| Compound | Band gap (eV) |
|---|---|
| tetraindium tritelluride (In4Te3) | 0.48 |
| CsInSe2 | 2.81 |